Reported measurements

compound, source, hole mobility [m²/(V s)]
"GaAs (intrinsic, 300 K)", measured, 0.05
InAs (293 K), measured, 0.026
"SnTe (8e+20 carriers per cm³, p-type, Sn-deficient, Hall, 77 K)", measured, 0.019
"Si (diamond cubic, intrinsic, 300 K)", measured, 0.048